Measured properties

## Bi0.9Ho0.1FeO3 (ceramic, X-ray density, nominal composition, minor impurity phases present)
Measured results
density: 8.3 g/cm³

## Zn2SiO4 (willemite, natural gem material, specific gravity)
Measured results
density: 4 g/cm³